Table 1. Energy gap of some solids
Material	$E_g$ (eV)
Ag₅Zn₈	0
LaZnAsO	1.5